formula	unit cell (experimental)
Li4UO5 (I4/m)	a = 6.736 Å, c = 4.457 Å
LaNi4Cu (P6/mmm, CaCu5 type)	a = 5.033 Å, c = 4.007 Å
Al1.7Cr0.3O3 (R-3c, D5_1)	a = 4.78 Å, c = 13.08 Å
BaPuO3 (cubic)	a = 4.357 Å
Y0.8Ca0.2Ba2Cu2.85Ni0.15O7 (ceramic, nominal composition, oxygen content 7-delta)	a = 3.837 Å, b = 3.88 Å, c = 11.677 Å
TiC (Fm-3m, NaCl type, bulk)	a = 4.327 Å
UO2 (Fm-3m, fluorite)	a = 5.467 Å
Hf45Rh55 (tetragonally distorted CsCl type)	a = 3.12 Å, c = 3.41 Å
CuFeS2 (I-42d, chalcopyrite)	a = 5.286 Å, c = 10.41 Å
InP (298 K)	a = 5.869 Å
Cu2MnSn (Fm-3m, D0_3)	a = 6.166 Å
Sn2.05Mo15S19 (hexagonal)	a = 9.328 Å, c = 18.678 Å
Ag2S (argentite)	a = 4.88 Å
In2S3 (I41/amd, β, tetragonal)	a = 7.62 Å
Ti2AlC (polycrystal)	a = 3.058 Å, c = 13.649 Å
Cu(UO2)2(PO4)2(H2O)12 (I4/mmm, torbernite, water content not fixed, 8-12 H2O per formula)	a = 7.06 Å
Li4ZnTeO6 (monoclinic)	a = 5.211 Å, b = 8.929 Å, c = 5.177 Å
Na3(K17Ca7)Ca4(Al24Si24O96)(SO3)6F6(H2O)4 (steudelite)	a = 12.895 Å, c = 21.278 Å
ErVO4 (I41/amd, ZrSiO4 type)	a = 7.06 Å, c = 6.24 Å
Mn8O10Cl3 (I4/mmm, tetragonal, 298 K)	a = 9.29 Å, c = 13.025 Å
Li1.1Fe0.7Ti1.2O4 (Fd-3m, spinel, annealed sample)	a = 8.357 Å
TaSi2 (P6222, CrSi2 type)	a = 4.783 Å
LuBa2Cu3O7 (orthorhombic 123)	a = 3.791 Å
Cr2F5 (monoclinic, 298 K)	a = 7.773 Å